composition	formation enthalpy (measured) [kJ/mol]
AuBr3 (298 K)	-54
Ni3Al (298 K)	-151
Sr(ClO4)2(H2O)4 (298 K)	-1960
AgNO3 (orthorhombic, 293 K)	-123